Experimental results

[lab-measured] Si (Fd-3m, diamond cubic, at 1 atm, 298 K): unit cell = a = 5.431 Å
[lab-measured] (MoO)2P4O13: unit cell = a = 8.288 Å, b = 10.69 Å, c = 19.529 Å
[lab-measured] SnSe (orthorhombic): unit cell = a = 11.42 Å, b = 4.19 Å, c = 4.46 Å
[lab-measured] CaGa2S4 (orthorhombic): unit cell = a = 20.09 Å, b = 20.09 Å, c = 12.1 Å
[lab-measured] K2B4O7(H2O)4 (orthorhombic): unit cell = a = 11.77 Å, b = 12.8 Å, c = 6.83 Å
[lab-measured] Rh10Nb65Al25 (P42/mnm, sigma): unit cell = a = 9.854 Å, c = 5.162 Å
[lab-measured] Ag2S (α, monoclinic): unit cell = c = 7.87 Å
[lab-measured] Na2Ga2GeS6 (orthorhombic): unit cell = c = 7.274 Å
[lab-measured] C9FeCl2 (stage 1 graphite intercalation compound, c-axis identity period (layer repeat)): unit cell = c = 9.51 Å
[lab-measured] Xe2F11(AuF6) (orthorhombic): unit cell = a = 9.115 Å, b = 8.542 Å, c = 15.726 Å
[lab-measured] Na2Nb2O5F2 (monoclinic): unit cell = a = 12.91 Å, b = 7.45 Å, c = 18.24 Å
[lab-measured] Ag4Hg2GeSe6 (γ-phase, orthorhombic): unit cell = a = 7.643 Å, b = 7.641 Å, c = 10.806 Å
[lab-measured] FeTe2 (marcasite type): unit cell = a = 5.268 Å, b = 6.273 Å, c = 3.879 Å
[lab-measured] MgSO4(H2O)7 (epsomite): unit cell = a = 11.96 Å, b = 12.05 Å, c = 6.88 Å
[lab-measured] RbB5O8 (β, 298 K): unit cell = a = 7.553 Å, b = 11.857 Å, c = 14.813 Å
[lab-measured] BaFe12O19 (P63/mmc, magnetoplumbite): unit cell = a = 5.888 Å, c = 23.22 Å